Measured properties

## Ni (bulk, 300 K)
Measured results
heat capacity: 26 J/(mol K)

## Mg (298.15 K)
Measured results
heat capacity: 24.89 J/(mol K)

## KBO2 (R-3c, 298 K)
Measured results
heat capacity: 67.04 J/(mol K)

## InP (F-43m)
Measured results
heat capacity: 45.44 J/(mol K)

## CdI2 (298.65 K)
Measured results
heat capacity: 79.83 J/(mol K)

## (Mg5Al)(Si3Al)O10(OH)8 (clinochlore, 298.15 K)
Measured results
heat capacity: 531 J/(mol K)

## Ir (291 to 373 K)
Measured results
heat capacity: 25.9 J/(mol K)

## RbI (Fm-3m, rock salt, 298 K)
Measured results
heat capacity: 51.86 J/(mol K)

## TiC (298 K)
Measured results
heat capacity: 33.81 J/(mol K)

## As (gray, rhombohedral)
Measured results
heat capacity: 24.7 J/(mol K)

## C (P63/mmc, graphite, 298.15 K)
Measured results
heat capacity: 8.5 J/(mol K)

## C (Fd-3m, diamond, 298 K)
Measured results
heat capacity: 5.85 J/(mol K)

## Mg (298 K)
Measured results
heat capacity: 24.1 J/(mol K)

## Mg (300 K)
Measured results
heat capacity: 24.43 J/(mol K)

## CuCl (298 K)
Measured results
heat capacity: 48.7 J/(mol K)

## Ag3Sb (298 K)
Measured results
heat capacity: 102 J/(mol K)